Values from experiment

formula	reflectance (experimental) [%]
Al (film, at 10000 nm, coated plane mirror, directional-hemispherical)	98.1
CaTiO3 (Pnma, at 546 nm, perovskite, natural mineral)	16.7
PdSbSe (P213, at 470 nm, milotaite, synthetic)	48
Co (Fm-3m, film, at 1550 nm, fcc, approximate, at 0.8 eV)	80
Cu (at 600 nm)	93.3
MnS (at 589 nm, alabandite)	22.3
Au (film, at 250 nm, evaporated film, 298 K)	33
InP (at 413.3 nm, 300 K)	42.7